Experiments find that PbTiO3 (at 1064.2 nm, tetragonal, d33) has a second-harmonic coefficient of 8.5 pm/V.
Experiments find that LiNbO3 (at 1064 nm, d31, congruent melt, Li/Nb = 0.946) has a second-harmonic coefficient of -4.76 pm/V.
Experiments find that MgBaF4 (at 1064 nm, d15, relative to d11 of SiO2) has a second-harmonic coefficient of 0.021 pm/V.